Experimental results

According to lab measurements, LaC2 (I4/mmm, C11, CaC2 type) has a unit cell of a = 3.92 Å, c = 6.55 Å.
According to lab measurements, YbBiPt (F-43m, MgAgAs type) has a unit cell of a = 6.595 Å.
In the laboratory, Al2Si2O5(OH)4 (kaolinite, triclinic cell) shows a unit cell of a = 5.14 Å, b = 8.93 Å, c = 7.37 Å.
According to lab measurements, C (hC4) has a unit cell of a = 2.45 Å.
According to lab measurements, BaAl(PO4)(OH)F (curetonite) has a unit cell of a = 6.977 Å, b = 12.564 Å, c = 5.223 Å.
According to lab measurements, CrB41 (R-3m, β-rhombohedral boron type, hexagonal axes, approximate composition) has a unit cell of a = 10.964 Å, c = 23.848 Å.
According to lab measurements, NH4NO3 (tetragonal, stable 84 to 125 C) has a unit cell of a = 5.74 Å.
In the laboratory, Li5SiN3 (cubic) shows a unit cell of a = 4.724 Å.
According to lab measurements, Li2FeSiO4 (powder, discharged phase after electrochemical cycling, cation-disordered, nominal composition) has a unit cell of a = 8.309 Å, b = 5.038 Å, c = 8.276 Å.
According to lab measurements, LaPbBiOS3 (polycrystal, tetragonal) has a unit cell of a = 4.098 Å, c = 19.775 Å.
According to lab measurements, (SnS)1.20TiS2 (TiS2 (H) subcell of misfit layer compound, triclinic) has a unit cell of a = 5.835 Å, b = 3.412 Å, c = 23.288 Å.
According to lab measurements, Tl2Ba2CaCu2O8 (powder, Tl-2212, pseudotetragonal, larger cell, a is sqrt2 times the I4/mmm cell) has a unit cell of a = 5.44 Å.
In the laboratory, LaCo5H4.2 shows a unit cell of a = 9.455 Å, b = 5.381 Å, c = 3.966 Å.
According to lab measurements, CaAl2Si4O12(H2O)3.5 (leonhardite, partially dehydrated natural laumontite) has a unit cell of a = 14.77 Å, b = 13.056 Å, c = 7.595 Å.
According to lab measurements, Mg2TiO4 (Fd-3m, polycrystal, spinel, slowly cooled from 1200 C) has a unit cell of a = 8.445 Å.
According to lab measurements, Sn (cubic form) has a unit cell of a = 6.491 Å.
According to lab measurements, LaCrO3 (powder, hexagonal cell) has a unit cell of a = 5.533 Å.
In the laboratory, Ga3Ho (P63/mmc, α, Ni3Ti type) shows a unit cell of a = 6.082 Å, c = 9.417 Å.
In the laboratory, GdCoO3 (orthorhombic, Pbnm setting) shows a unit cell of a = 5.217 Å, b = 5.388 Å, c = 7.446 Å.
According to lab measurements, NiAs (P63/mmc, NiAs type) has a unit cell of c = 5.028 Å.
According to lab measurements, ZrAu2 (I4/mmm, MoSi2 type) has a unit cell of a = 3.544 Å, c = 8.732 Å.
In the laboratory, Sr3GaAs3 (orthorhombic, 200 K) shows a unit cell of a = 12.757 Å, b = 19.268 Å, c = 6.503 Å.
According to lab measurements, Cs2LiCeBr6 (Fm-3m, elpasolite (cubic K2NaAlF6 type)) has a unit cell of a = 11.236 Å.
According to lab measurements, Fe(OH)2 (P-3m1, C6 type (CdI2)) has a unit cell of a = 3.28 Å, c = 4.64 Å.
In the laboratory, Am(IO3)3 (β, P2_1/n setting) shows a unit cell of a = 8.871 Å, b = 5.932 Å, c = 15.315 Å.
In the laboratory, Tl0.7Cd0.3BaLaCuO5 (P4/mmm) shows a unit cell of a = 3.844 Å, c = 9.16 Å.
In the laboratory, Ta2C (L'3) shows a unit cell of a = 3.1 Å, c = 4.94 Å.
According to lab measurements, Sb5O7I (6MA2 (epsilon)) has a unit cell of a = 6.77 Å, b = 38.5 Å, c = 13.4 Å.
In the laboratory, Nd3Sr4Na3(PO4)6F2 (P63/m, apatite) shows a unit cell of a = 9.638 Å, c = 7.168 Å.
In the laboratory, RhBr3 (AlCl3 type) shows a unit cell of a = 6.27 Å, b = 10.85 Å, c = 6.35 Å.
In the laboratory, NaK2GaP2 (orthorhombic) shows a unit cell of a = 6.613 Å, b = 14.49 Å, c = 6.401 Å.
According to lab measurements, Sn10Sb2FeSe19 (triclinic pseudo-hexagonal layer subcell of misfit structure) has a unit cell of a = 3.831 Å, b = 6.58 Å, c = 12.151 Å.